Reported measurements

formula & method & heat capacity [J/(mol K)] \\
\hline
Te (298 K) & experiment & 26 \\
In (mean over 0-100 C, 273 to 373 K) & experiment & 26 \\
TiB2 (298 K) & experiment & 44 \\
TaCl5 (298 K) & experiment & 148 \\
Pb (mean Cp over the temperature range, 293 to 373 K) & experiment & 27 \\
KI (Fm-3m) & experiment & 53 \\
La2O3 (300.3 K) & experiment & 107 \\
AlN & experiment & 30 \\
Sn (gray, 298 K) & experiment & 26 \\
TiO2 (anatase) & experiment & 54 \\
Cr2O3 (273 K) & experiment & 113 \\
Mg(OH)2 (298 K) & experiment & 81 \\
Fe2O3 (298 K) & experiment & 105 \\
Bi & experiment & 27 \\
NaAlSiO4 (nepheline, 298.15 K) & experiment & 116 \\
PbF2 (orthorhombic) & experiment & 72 \\
Hf (commercially pure, 0.2-3% Zr, 298 K) & experiment & 26 \\
MnCO3 (298 K) & experiment & 80 \\
Mo (293 K) & experiment & 23 \\
Pr (293 K) & experiment & 26 \\
Si (polycrystal) & experiment & 20 \\
SrI2 (298 K) & experiment & 78 \\
S (298 K) & experiment & 23 \\
Na2O2 (298 K) & experiment & 89 \\
Mn3C (298.15 K) & experiment & 93 \\
Al (near room temperature) & experiment & 24 \\
Cr (mean over 0-100 C, 273 to 373 K) & experiment & 24 \\
Cu (Fm-3m, polycrystal, fcc, oxygen-free copper, 293 K) & experiment & 24 \\
H2O (ice) & experiment & 38 \\
P & experiment & 24 \\
U (300 K) & experiment & 27 \\
HgO & experiment & 47 \\